Measured properties

| formula | density [g/cm³], measured |
|---|---|
| CuPb4(SO4)2(OH)6 (chenite, X-ray density) | 6.044 |
| W (polycrystal, drawn wire, annealed at 1525-2500 C) | 19.26 |
| Fe7Si8O22(OH)2 (grunerite, monoclinic, 298 K) | 3.597 |
| Ag2S (argentite) | 7.04 |
| Ca2(B(OH)4)(AsO4) (I-4, cahnite, measured specific gravity) | 3.156 |
| CaCl2(H2O)2 (298 K) | 1.85 |
| Mg7Si8O22(OH)2 (anthophyllite, 298 K) | 2.85 |
| Mg3(PO4)2(H2O)8 (P21/c, bobierrite, artificial crystals) | 2.195 |
| ZnAl2Te4 (defect chalcopyrite, structure assignment uncertain) | 4.95 |
| Ni3C | 7.96 |
| Pd (cubic, 293 K) | 12 |
| Dy2O3 (Ia-3, Mn2O3 type, 298 K) | 8.164 |
| W2C (hexagonal, theoretical density) | 17.34 |
| Al3Pb2F3(Te6F2O16) (tetragonal, calculated from X-ray cell) | 6.205 |
| KCl (solid at melting point, 1044 K) | 1.83 |
| Be3Al2Si6O18 (beryl, flux-grown synthetic emerald, Cr-doped) | 2.65 |
| Na4Ge9O20 | 4.19 |
| Ge40As20Se40 (amorphous) | 4.59 |
| Na0.396K0.005Mg0.537Ca0.550Fe0.072Cr0.022Ti0.007Mn0.001Al0.433Si1.971O6 (C2/c, omphacite, hydrous, ~710 ppm water, 298 K) | 3.34 |
| PoO2 | 8.9 |
| WC (P-6m2, WC-type (Bh)) | 15.7 |
| Na2ZrSi3O9(H2O)2 (catapleite) | 2.75 |
| NdP5O14 (P21/c, monoclinic I) | 3.5 |
| Al2SiO4F2 (topaz, white/blue gem) | 3.56 |